When TiAu is measured, the melting point is 1490 °C.
When LiF (approximate value) is measured, the melting point is 850 °C.
Researchers measured SrI2 and found that its melting point is 538 °C.
Researchers measured Cs3YF6 and found that its melting point is 1074 °C.